Values from experiment

| compound | defect level below the conduction band [eV], experimental |
|---|---|
| InSb (acceptor, electron-irradiated, tentative defect assignment, for In vacancy-interstitial pair) | 0.03 |
| CdS (donor, on Cd site, for Al) | 0.03 |
| Si (level E127, fast-diffusing, for Hf) | 0.22 |
| BN (P63/mmc, hexagonal, donor, O on N site, for O) | 0.56 |
| Si (donor, interstitial, for Mn4 cluster) | 0.28 |
| GaP (donor, approximate, for Se) | 0.1 |
| Si (donor (0/+), tentative assignment, for interstitial Ti-H3 complex) | 0.38 |
| GaP (deep donor, on P site, for O) | 0.896 |